Experiment gives Gd a melting point of 1590 K. Experiment gives SO2 (triple point) a melting point of 198 K. Experiment gives W (Im-3m, bcc, approximate) a melting point of 3680 K. Experiment gives AsF3O a melting point of 205 K. Experiments find that CoSi (P213, cubic) has a melting point of 1690 K. Experiment gives Te (P3121, A8) a melting point of 723 K. Experiment gives AgI a melting point of 825 K. Experiments find that La has a melting point of 1190 K.